Values from experiment

By experiment, one obtains for U (Cmcm, α, 273 to 935 K) a volume thermal expansion coefficient of 58.8 10⁻⁶/K. Measurements on NaI (mean over a range from 273 K) yield a volume thermal expansion coefficient of 135 10⁻⁶/K. Measurements on HfW2O8 (cubic, from lattice parameter, 91 K) yield a volume thermal expansion coefficient of -30.75 10⁻⁶/K. Measurements on CdF2 yield a volume thermal expansion coefficient of 66 10⁻⁶/K. Measurements on MgO (Fm-3m, periclase, mean, relative to volume at 298 K, linear fit, 296 to 1315 K) yield a volume thermal expansion coefficient of 37.4 10⁻⁶/K. By experiment, one obtains for KTaO3 (cubic, 77.2 K) a volume thermal expansion coefficient of 7.9 10⁻⁶/K. By experiment, one obtains for Nb (three times linear coefficient) a volume thermal expansion coefficient of 22 10⁻⁶/K. By experiment, one obtains for LiYF4 a volume thermal expansion coefficient of 42 10⁻⁶/K. By experiment, one obtains for CaS (303 to 348 K) a volume thermal expansion coefficient of 51 10⁻⁶/K. Measurements on (Mg0.8Fe0.2)2SiO4 (Fd-3m, spinel, in vacuum, from Grüneisen-theory fit to measured V/V0, 699 K) yield a volume thermal expansion coefficient of 26.2 10⁻⁶/K. Measurements on LiBr (fcc, 300 K) yield a volume thermal expansion coefficient of 147 10⁻⁶/K. By experiment, one obtains for KBr (194 to 273 K) a volume thermal expansion coefficient of 110 10⁻⁶/K. By experiment, one obtains for Mn2SiO4 (700 K) a volume thermal expansion coefficient of 30.3 10⁻⁶/K. By experiment, one obtains for Cu (1200 K) a volume thermal expansion coefficient of 70.2 10⁻⁶/K. By experiment, one obtains for MgF2 a volume thermal expansion coefficient of 38 10⁻⁶/K. Measurements on CaGeO3 (perovskite, 520 to 673 K) yield a volume thermal expansion coefficient of 35 10⁻⁶/K. Measurements on MoO3 (mean value up to 21 C) yield a volume thermal expansion coefficient of 70 10⁻⁶/K. By experiment, one obtains for Fe3O4 (Fd-3m, magnetite, spinel, extrapolated to zero pressure, below Curie temperature) a volume thermal expansion coefficient of 39 10⁻⁶/K. By experiment, one obtains for Cu (Fm-3m, fcc) a volume thermal expansion coefficient of 49.5 10⁻⁶/K. By experiment, one obtains for Cu a volume thermal expansion coefficient of 51 10⁻⁶/K. Measurements on CdCO3 (otavite, 293 to 593 K) yield a volume thermal expansion coefficient of 11.5 10⁻⁶/K. Measurements on CsAl(SO4)2(H2O)12 (298 K) yield a volume thermal expansion coefficient of 84 10⁻⁶/K. Measurements on AgGaS2 (I-42d, powder, chalcopyrite, 301 K) yield a volume thermal expansion coefficient of 10 10⁻⁶/K. By experiment, one obtains for Fe0.3Mg1.7SiO4 (olivine, 673 K) a volume thermal expansion coefficient of 32 10⁻⁶/K.